Values from experiment

composition	solid solubility (measured) [per cm³]
Si (at the melting point of silicon, total oxygen, float-zone growth, for O)	2.75e+18
Si (equilibrium solubility limit, for In)	8e+17
GaAs (undoped GaAs, for Li, 1073 K)	1.6e+19
Si (intrinsic Si, for Co, 1273 K)	5.5e+14